Reported measurements

composition & method & density [g/cm³] \\
\hline
CaSiO3 (wollastonite, approximate, wollastonite and parawollastonite alike) & experiment & 2.85 \\
UO2 (ceramic, typical dense refractory, porosity 0-5%) & experiment & 10.96 \\
CdAl2Se4 (I-4, defect chalcopyrite) & experiment & 4.54 \\
Al2O3 (P63/mmc, χ) & experiment & 3.35 \\
PbCl2 (298 K) & experiment & 5.885 \\
Th (Im-3m, β, bcc, high-temperature phase, actual measurement temperature unclear) & experiment & 11.1 \\
CaHAsO4 (weilite) & experiment & 3.48 \\
SiO2 (amorphous, film, thermal oxide, high-pressure wet oxidation) & experiment & 2.32 \\
U2N3 (body-centred cubic) & experiment & 11.24 \\
CuI (F-43m, γ, zincblende) & experiment & 5.62 \\
(NH4)2Mg(CrO4)2(H2O)6 (298 K) & experiment & 1.84 \\
H2O (P63/mmc, ice Ih, 273 K) & experiment & 0.92 \\
YF3 (Pnma, orthorhombic) & experiment & 5 \\
CaSn(OH)6 (R-3, burtite, X-ray density) & experiment & 3.22 \\
RhGe4 (experimental, not X-ray) & experiment & 7.5 \\
LaCo5 (P6/mmm, CaCu5 type) & experiment & 8.05 \\
WC (hexagonal, 298 K) & experiment & 15.65 \\
Al(OH)3 & experiment & 2.53 \\
NbC (Fm-3m, NaCl type, theoretical, from lattice constants, 298 K) & experiment & 7.803 \\
CaF2 (Eu-doped) & experiment & 3.17 \\
Bi (printed as specific gravity) & experiment & 9.9 \\
SiO2 (quartz, natural, 298 K) & experiment & 2.646 \\
SrF2 & experiment & 4.21 \\
K2Ca(CO3)2 (fairchildite) & experiment & 2.465 \\